Experimental results

Measurements on Bi2S2.90Cl0.10 (polycrystal, 1.6e+19 carriers per cm³, n-type, textured, perpendicular to pressing direction, Hall, 298 K) yield an electron mobility of 29 cm²/(V s). By experiment, one obtains for GaN (film, 1.1e+19 carriers per cm³, n-type, on A-plane sapphire without nitridation, rough film) an electron mobility of 1 cm²/(V s). By experiment, one obtains for Ce2.92S4 (2e+21 carriers per cm³) an electron mobility of 3 cm²/(V s). By experiment, one obtains for ZnO (3e+19 carriers per cm³, Ga2O3-doped, approximate value, Hall) an electron mobility of 30 cm²/(V s). Measurements on Ge (pure, rounded value, 300 K) yield an electron mobility of 4000 cm²/(V s). By experiment, one obtains for ZnO (film, highest value, film grown near 1250 K on Mg0.15Zn0.85O buffer, Hall, 300 K) an electron mobility of 440 cm²/(V s). By experiment, one obtains for SiC (P63mc, film, 5.4e+14 carriers per cm³, 6H, undoped n-type epilayer, MBE-grown, Hall, 298 K) an electron mobility of 398 cm²/(V s). Measurements on AlP (F-43m, zincblende, high-purity, 300 K) yield an electron mobility of 80 cm²/(V s). By experiment, one obtains for SiC (P63mc, 6H, 298 K) an electron mobility of 400 cm²/(V s). Measurements on GaAs (film, 2e+15 carriers per cm³, undoped n-type vapour-grown epitaxial layer, Hall, 300 K) yield an electron mobility of 4600 cm²/(V s). Measurements on Si (very pure, drift, 290 K) yield an electron mobility of 1350 cm²/(V s). By experiment, one obtains for AlP (relatively pure samples, Hall, 300 K) an electron mobility of 80 cm²/(V s).